Experiments find that SiO2 (α-quartz, shorter pair of the four Si-O bonds, for Si-O) has a bond length of 1.6 Å.
Experiments find that NaZn2(OH)(MoO4)2(H2O) (C2/m, average in ZnO6 octahedron, for Zn-O) has a bond length of 2.1 Å.
Experiment gives HfF4 (mean over coordination shell, for Hf-F) a bond length of 2.1 Å.
Experiments find that LiCl (crystal at melting point, for Li-Cl) has a bond length of 2.7 Å.
Experiments find that ZrF3 (Pm-3m, ReO3 type, for Zr-F) has a bond length of 2 Å.
Experiment gives CsSn3F5.5Br1.5 (shortest bond at Sn1 site, for Sn-F) a bond length of 2 Å.
Experiments find that FeSe2 (Pnnm, marcasite, for Fe-Se) has a bond length of 2.4 Å.
Experiment gives BaS3 (P-421m, tetragonal, for Ba-S) a bond length of 3.2 Å.
Experiment gives CsN3 (I4/mcm, within azide group, for N-N) a bond length of 1.2 Å.
Experiments find that Nd0.5Ca0.5MnO3 (long in-plane bond, charge-ordered state, for Mn-O, along [110], 10 K) has a bond length of 2 Å.
Experiment gives TiO2 (metal-metal separation in chain along c, for Ti-Ti) a bond length of 3 Å.
Experiment gives CaSO4 (Cmcm, anhydrite, two shorter of four bonds, for S-O) a bond length of 1.5 Å.
Experiments find that Nb2Co4O9 (P-3c1, Nb2Mn4O9 type, Co(2) site, shortest, for Co-O) has a bond length of 2 Å.
Experiment gives ReCl4 (for Re-Re) a bond length of 2.7 Å.
Experiment gives Na4Sn3F10 (mean over 4-coordinate Sn(II), for Sn-F) a bond length of 2.2 Å.
Experiment gives Nb (bcc, for Nb-Nb, 293 K) a bond length of 2.9 Å.
Experiment gives PuS (Fm-3m, NaCl type (B1), for Pu-S) a bond length of 2.8 Å.
Experiments find that P (black phosphorus, bond between top and bottom atoms of a layer, for P-P) has a bond length of 2.2 Å.
Experiment gives Cs2SnI6 (Fm-3m, K2PtCl6 type, for Sn-I) a bond length of 2.9 Å.
Experiment gives Bi (shorter of two near-neighbour distances, 3+3 coordination, for Bi-Bi) a bond length of 3.1 Å.
Experiments find that TiS3 (P21/m, ZrSe3 type, variant B, chalcogen-chalcogen pair, for S-S) has a bond length of 2 Å.
Experiments find that Al2SiO5 (andalusite, mean, octahedral Al1 site, for Al-O) has a bond length of 1.9 Å.
Experiments find that MgAl2O4 (Fd-3m, spinel, tetrahedral A site, slightly inverse (mean site charge 2.07), for Mg-O) has a bond length of 1.9 Å.
Experiment gives NH4SO3F (Pnma, S-O(1), partial O/F disorder, no thermal-motion correction, for S-O) a bond length of 1.5 Å.